Os3Th7 is a metal (Eg = 0 eV). IrOs3 is a metal (Eg = 0 eV).